Measured properties

PtCu (R-3m, hongshiite) was studied experimentally, and its density equals 15.75 g/cm³.

Cu26V2As6S32 (P-43n, colusite, calculated from X-ray cell) was studied experimentally, and its density equals 4.44 g/cm³.